Experimental results

By experiment, one obtains for SiC (P63mc, (0001) face, 4H, annealed at 500 C, with Ti0.58W0.42) a Schottky barrier for electrons of 1.19 eV.